Measured properties

## Co
Measured results
resistivity: 5.571 μΩ cm

## Ni (not hard-drawn)
Measured results
resistivity: 8.7 μΩ cm

## Sn (α, 273 K)
Measured results
resistivity: 300 μΩ cm

## TiN (Fm-3m, film, sodium chloride structure, 3000 A highly oriented sputtered film on (100) MgO)
Measured results
resistivity: 22.17 μΩ cm

## Al (bulk metal standard value, 293 K)
Measured results
resistivity: 2.73 μΩ cm

## K (electrical conductivity, 273 K)
Measured results
resistivity: 6.1 μΩ cm

## Ta5Si3 (hexagonal)
Measured results
resistivity: 55 μΩ cm

## Cu0.8856Mn0.1084Ge0.006 (9.5 wt% Mn, 0.7 wt% Ge, balance Cu)
Measured results
resistivity: 37 μΩ cm

## (Fe0.8Co0.2)90Zr10 (amorphous)
Measured results
resistivity: 140 μΩ cm

## RuO2 (film, approximate, pulsed laser deposited at 700 C, 298 K)
Measured results
resistivity: 35 μΩ cm

## Au0.684Pd0.316 (polycrystal, 400 K)
Measured results
resistivity: 13.93 μΩ cm

## Zn (P63/mmc, hcp)
Measured results
resistivity: 5.9 μΩ cm

## Er (along a, 298 K)
Measured results
resistivity: 87.6 μΩ cm

## Mo (273.2 K)
Measured results
resistivity: 4.85 μΩ cm

## Bi2Sr2CaCu2O8 (film, Tc about 85 K, in the basal plane, 300 K)
Measured results
resistivity: 490 μΩ cm

## NbC (Fm-3m, NaCl type)
Measured results
resistivity: 51 μΩ cm

## Be (P63/mmc, hcp, along c, 273 K)
Measured results
resistivity: 3.58 μΩ cm

## Ni (ideal, residual resistivity subtracted, 250 K)
Measured results
resistivity: 5.4 μΩ cm

## Cu (hard drawn, 293 K)
Measured results
resistivity: 1.78 μΩ cm

## Nb5Ge3
Measured results
resistivity: 118.2 μΩ cm

## Tl (electrical conductivity, 273 K)
Measured results
resistivity: 14.1 μΩ cm

## Gd (298 K)
Measured results
resistivity: 131 μΩ cm

## W (293 K)
Measured results
resistivity: 5 μΩ cm

## W (273 K)
Measured results
resistivity: 4.84 μΩ cm

## Ag (electrolytic silver, 465 K)
Measured results
resistivity: 2.608 μΩ cm

## Cr (at 0 or 20 C, not specified which)
Measured results
resistivity: 12.9 μΩ cm

## Zn (conductivity)
Measured results
resistivity: 5.95 μΩ cm

## Au (Fm-3m, fcc)
Measured results
resistivity: 2.12 μΩ cm

## WSi2 (bulk material, depends strongly on preparation)
Measured results
resistivity: 54.9 μΩ cm

## VC (293 K)
Measured results
resistivity: 65 μΩ cm

## WC (293 K)
Measured results
resistivity: 22 μΩ cm

## Fe (298 K)
Measured results
resistivity: 10.4 μΩ cm